Experimental results

In the laboratory, Al2O3 (α, approximate) shows a thermal conductivity of 30 W/(m K).